## EuFBr (P4/nmm, matlockite type (PbFCl), four short Eu-Br contacts, for Eu-Br)
Lab-measured results
bond length: 3.2 Å

## CuCrO4 (Cmcm, longer of two distances, for Cr-O)
Lab-measured results
bond length: 1.7 Å